{"formula": "Zr0.8Sn0.2TiO4 (Pbcn, ceramic, α-PbO2 type, microwave, with 1 wt% ZnO and 0.8 wt% WO3 added, sintered at 1330 C)", "source": "measured", "static permittivity": 38.3}
{"formula": "FeOOH (α (goethite), 298 K)", "source": "measured", "static permittivity": 11}
{"formula": "BaZrO3 (ceramic, at 1 MHz)", "source": "measured", "static permittivity": 32}
{"formula": "LiNbO3 (y-cut plate, clamped in plane)", "source": "measured", "static permittivity": 50}
{"formula": "CaLi0.2833Nb0.5667Sn0.15O3 (ceramic, microwave frequency, oxygen-deficient (O3-delta))", "source": "measured", "static permittivity": 25}
{"formula": "La2O3 (approximate value)", "source": "measured", "static permittivity": 27}
{"formula": "MgTiO3 (ceramic, at microwave frequency, sintered at 1350 C, slow cooled)", "source": "measured", "static permittivity": 16.5}
{"formula": "CePO4 (ceramic, microwave frequency)", "source": "measured", "static permittivity": 11.6}
{"formula": "Pb(Zn0.31Nb0.62Ti0.07)O3 (free (constant stress), eps33)", "source": "measured", "static permittivity": 4000}
{"formula": "CaCO3 (R-3c, calcite, at 1-10 kHz, along c, 293 K)", "source": "measured", "static permittivity": 8}
{"formula": "Si3N4 (P63/m, β, at 10 GHz)", "source": "measured", "static permittivity": 9.12}
{"formula": "Sr(Co0.5W0.5)O3 (ceramic, at microwave frequency)", "source": "measured", "static permittivity": 21}